The bandgap of SrMg3SiN4 is approximately 3.9 eV. CeAu2Si2 is a metal (E_g = 0 eV).